Experimental results

By experiment, one obtains for ZnS (F-43m, zincblende, long-wave electrical value) a static permittivity of 7.85. By experiment, one obtains for (PbFe0.5Nb0.5O3)0.53(PbFe0.6667W0.3333O3)0.30(PbMg0.3333Nb0.6667O3)0.17 (ceramic, perovskite, with 0.2 wt% Mn oxide, 298 K) a static permittivity of 16740.